Measured properties

## Si (indirect, Varshni fit extrapolated to 0 K, 0 K)
Experimental results
band gap: 1.16 eV

## Fe2O3 (crystalline counterpart of passive film)
Experimental results
band gap: 1.9 eV

## C (amorphous, film, diamond-like carbon, magnetron sputtered at 1000 W)
Experimental results
band gap: 1.63 eV

## AlSb
Experimental results
band gap: 1.68 eV

## B (R-3m, beta-rhombohedral, thermal gap from intrinsic conduction, resistivity versus temperature)
Experimental results
band gap: 1.35 eV

## K0.66Sn4.82Bi11.18Se22 (approximate)
Experimental results
band gap: 0.12 eV

## ZnSe (film, electrodeposited layer)
Experimental results
band gap: 2.7 eV

## PbTe (halite, 0 K)
Experimental results
band gap: 0.19 eV

## GaSb (F-43m, zincblende, approximate)
Experimental results
band gap: 0.8 eV

## MnO2 (β)
Experimental results
band gap: 0.26 eV

## GaSb (lightly doped, 300 K)
Experimental results
band gap: 0.7 eV

## CaTiO3
Experimental results
band gap: 3.2 eV

## I2 (diatomic molecular solid, before metallization under pressure, along plane of the secondary bonding)
Experimental results
band gap: 1.3 eV

## AlSb (indirect, 300 K)
Experimental results
band gap: 1.61 eV

## InP (F-43m, zinc blende, 300 K)
Experimental results
band gap: 1.34 eV

## GaP (indirect, 0 K)
Experimental results
band gap: 2.4 eV